Reported measurements

Researchers measured SiC (R3m, 15R, 298 K) and found that its unit cell is a = 3.07 Å.

Researchers measured KCaAl3Si5O16(H2O)6 (phillipsite) and found that its unit cell is a = 10.02 Å, b = 14.28 Å, c = 8.64 Å.

When Sm0.4Tm0.6S (film, polycrystalline film) is measured, the unit cell is a = 5.64 Å.

When Cs2NaGaF6 (R-3m, 12L elpasolite, Cs2NaCrF6 type) is measured, the unit cell is a = 6.22 Å, c = 30.19 Å.

When H2 (para-hydrogen, hexagonal) is measured, the unit cell is a = 3.76 Å, c = 6.13 Å.

Researchers measured Sm(NO3)3(H2O)6 (triclinic, 298 K) and found that its unit cell is a = 9.2 Å, b = 11.7 Å, c = 6.78 Å.

Researchers measured AlBeSiO4(OH) (euclase) and found that its unit cell is a = 4.76 Å, b = 14.29 Å, c = 4.62 Å.

When CuPb4(SO4)O2(OH)4(H2O) (elyite) is measured, the unit cell is c = 14.61 Å.